Laboratory data

[lab-measured] TlCl: zone-centre LO phonon = 159 cm⁻¹
[lab-measured] GaN (P63mc, film, wurtzite, A1, film on Si(111) under slight tensile stress): zone-centre LO phonon = 734 cm⁻¹
[lab-measured] GaN (film, wurtzite, A1): zone-centre LO phonon = 734.75 cm⁻¹
[lab-measured] In0.3Ga0.7As (film, GaAs-like mode, carbon-doped p-type, relaxed layer on GaAs, 298 K): zone-centre LO phonon = 282 cm⁻¹
[lab-measured] ZnTe (F-43m, zincblende, 298 K): zone-centre LO phonon = 210 cm⁻¹
[lab-measured] Ga0.52In0.48P (F-43m, film, zincblende, InP-like mode, random alloy): zone-centre LO phonon = 362 cm⁻¹
[lab-measured] ZnS (F-43m, zincblende): zone-centre LO phonon = 350.5 cm⁻¹
[lab-measured] AlP (F-43m, zincblende, 298 K): zone-centre LO phonon = 499 cm⁻¹
[lab-measured] GaN (hexagonal, E1, in the basal plane, 298 K): zone-centre LO phonon = 746 cm⁻¹
[lab-measured] RbCl: zone-centre LO phonon = 171 cm⁻¹
[lab-measured] EuSe (Fm-3m, cubic, 300 K): zone-centre LO phonon = 182 cm⁻¹
[lab-measured] Ga0.496In0.504P (film, InP-like mode, spontaneously ordered alloy, 298 K): zone-centre LO phonon = 360 cm⁻¹
[lab-measured] ZnO (film, A1, film on Si, 298 K): zone-centre LO phonon = 575 cm⁻¹
[lab-measured] GaN (F-43m, zincblende, 298 K): zone-centre LO phonon = 740 cm⁻¹
[lab-measured] Al0.2Ga0.8N (film, E1, in the basal plane): zone-centre LO phonon = 787.6 cm⁻¹
[lab-measured] CdTe (F-43m, zincblende, 300 K): zone-centre LO phonon = 168 cm⁻¹
[lab-measured] ZnSe (F-43m, zincblende, 300 K): zone-centre LO phonon = 256 cm⁻¹
[lab-measured] InAs (F-43m, zincblende, 298 K): zone-centre LO phonon = 238 cm⁻¹
[lab-measured] Sn (Fd-3m, α-Sn, diamond structure, degenerate with TO): zone-centre LO phonon = 197 cm⁻¹
[lab-measured] ZnS (F-43m, sphalerite): zone-centre LO phonon = 355 cm⁻¹
[lab-measured] TlBr: zone-centre LO phonon = 101 cm⁻¹
[lab-measured] In0.53Ga0.47As (F-43m, polycrystal, zincblende, InAs-type mode, 298 K): zone-centre LO phonon = 233 cm⁻¹
[lab-measured] KBr (90 K): zone-centre LO phonon = 167 cm⁻¹
[lab-measured] CdS (hexagonal, A1, along c, 298 K): zone-centre LO phonon = 307 cm⁻¹
[lab-measured] Cd0.2Zn0.8S (main oscillator of two-mode spectrum): zone-centre LO phonon = 348 cm⁻¹
[lab-measured] GaAs (from oscillator fit to reflectivity): zone-centre LO phonon = 292.1 cm⁻¹
[lab-measured] RbI (Fm-3m, rock salt): zone-centre LO phonon = 104 cm⁻¹
[lab-measured] InSb (F-43m, zincblende): zone-centre LO phonon = 200 cm⁻¹
[lab-measured] MnO: zone-centre LO phonon = 570 cm⁻¹
[lab-measured] MgO: zone-centre LO phonon = 728 cm⁻¹
[lab-measured] SrF2: zone-centre LO phonon = 395 cm⁻¹
[lab-measured] InN (P63mc, film, wurtzite, A1, MBE film, varies with growth plasma power, 298 K): zone-centre LO phonon = 590 cm⁻¹